Laboratory data

K2SO4 (arcanite, 298 K) by measurement -> density 2.663 g/cm³
Si3N4 (P31c, trigonal) by measurement -> density 3.17 g/cm³
Na6(SO4)2FCl (sulphohalite) by measurement -> density 2.505 g/cm³
Cu(UO2)2(PO4)2(H2O)8 (metatorbernite, artificial, from heated torbernite) by measurement -> density 3.67 g/cm³
CrO(OH) (Pnma, bracewellite, calculated from X-ray cell) by measurement -> density 4.286 g/cm³
Y (hcp, 293 K) by measurement -> density 4.5 g/cm³
(NH4)2SO4 (293 K) by measurement -> density 1.769 g/cm³
Fe3Co72P16B6Al3 (amorphous) by measurement -> density 7.6 g/cm³
SrI2(H2O)6 by measurement -> density 2.67 g/cm³
ThB2O5 (C2/m, monoclinic) by measurement -> density 5.53 g/cm³
GaCl3 by measurement -> density 2.5 g/cm³
MnCO3 (rhodochrosite) by measurement -> density 3.67 g/cm³
BP (cubic) by measurement -> density 2.97 g/cm³
SrLiAl3N4 (P-1, Eu2+-activated phosphor) by measurement -> density 3.67 g/cm³
Rb2O2 (orthorhombic, 298 K) by measurement -> density 3.8 g/cm³
Zn2PO4(OH) (P-1, tarbuttite) by measurement -> density 4.14 g/cm³
Dy (P63/mmc, α, hcp, 293 K) by measurement -> density 8.557 g/cm³
NH4Br (solid, cubic, 280 K) by measurement -> density 2.4373 g/cm³
K (293 K) by measurement -> density 0.86 g/cm³
Ca(ClO2)2 (cubic, 298 K) by measurement -> density 2.71 g/cm³
ThS2 (orthorhombic) by measurement -> density 7.36 g/cm³
N3P3Cl5Br (Pnma, X-ray density from lattice constants) by measurement -> density 2.24 g/cm³
Cu2SnS3 (tetragonal, X-ray density) by measurement -> density 4.774 g/cm³
Mg (hcp, 293 K) by measurement -> density 1.738 g/cm³
NaNH4HPO4(H2O)4 (monoclinic, 298 K) by measurement -> density 1.54 g/cm³
Ca(IO3)2 (lautarite) by measurement -> density 4.519 g/cm³
Sm6MnGe2S14 (hexagonal, X-ray density) by measurement -> density 5.162 g/cm³
Cr2O3 by measurement -> density 5.18 g/cm³
RbAuBr4 by measurement -> density 4.92 g/cm³
Mg3Si4O10(OH)2 (talc, approximate, 298 K) by measurement -> density 2.7 g/cm³
CaB2(SiO4)2 (danburite, specific gravity of natural mineral) by measurement -> density 3 g/cm³
BaFeF5 (given as specific gravity, 298 K) by measurement -> density 4.31 g/cm³